compound, source, unit cell
"Pb0.93Sn0.07Se (Fm-3m, NaCl type, 300 K)", lab-measured, a = 6.118 Å
"NiP (NiP type, annealed at 880 C, multiphase sample)", lab-measured, b = 4.885 Å
"Fe2O3 (R-3c, polycrystal, hematite (α), natural crystals)", lab-measured, "a = 5.032 Å, c = 13.78 Å"
"YbNi7B3 (I41/amd, 298 K)", lab-measured, c = 15.474 Å
"CdS (F-43m, film, cubic (zincblende), chemical bath deposited on ITO, annealed in H2+N2 at 250 C)", lab-measured, a = 5.79 Å
Mn4B (δ), lab-measured, "a = 14.53 Å, b = 7.293 Å, c = 4.209 Å"
"Ba10(ReO5)6(O2)2 (P63cm, apatite)", lab-measured, "a = 10.912 Å, c = 7.774 Å"
Cd(NH3)6(ClO4)2 (J1_1 type), lab-measured, a = 11.61 Å
"Ag2Te (cubic, high-temperature phase, above 137 C)", lab-measured, a = 6.57 Å
"SiO2 (β-tridymite, hexagonal)", lab-measured, "a = 5.046 Å, c = 8.256 Å"
TbNiAl4 (YNiAl4 type), lab-measured, "a = 4.075 Å, b = 15.24 Å, c = 6.61 Å"
"Nb5Si3 (β, T1 tetragonal)", lab-measured, "a = 10.08 Å, c = 5.077 Å"
Fe2Al2(UO2)2(PO4)4(SO4)(OH)2(H2O)20 (coconinoite), lab-measured, "a = 12.46 Å, b = 12.96 Å, c = 17.22 Å"
Ta2O5 (orthorhombic), lab-measured, "a = 6.2 Å, b = 3.67 Å, c = 3.9 Å"
"YFe3 (R-3m, PuNi3 type)", lab-measured, "a = 5.133 Å, c = 24.6 Å"
(NH4)3CrF6, lab-measured, a = 9.03 Å